Measured properties

Measurements on GaAs (microwave, resistivity 1e7 ohm cm) yield a static permittivity of 12.3.
Measurements on Pb(In0.5Nb0.5)0.24(Mg0.3333Nb0.6667)0.49Ti0.27O3 (perovskite, 3m, single-domain, [111]-poled, constant stress, along polar axis, along c, 298 K) yield a static permittivity of 650.
By experiment, one obtains for LiTaO3 (at 94 GHz, in the basal plane) a static permittivity of 42.
By experiment, one obtains for CdS (hexagonal, clamped, in the basal plane) a static permittivity of 9.02.
Measurements on Al2O3 (at 1 THz) yield a static permittivity of 9.3.
By experiment, one obtains for Pb0.965Sr0.035(Sc0.04Mg0.0533Ni0.0867Nb0.32Zr0.135Ti0.365)O3 (perovskite, 33 component, constant stress, morphotropic phase boundary composition) a static permittivity of 7200.
By experiment, one obtains for Co4Nb2O9 (ceramic, at microwave frequency) a static permittivity of 16.4.
By experiment, one obtains for SrTiO3 (blue crystal, about 30% Ti3+, 300 K) a static permittivity of 120.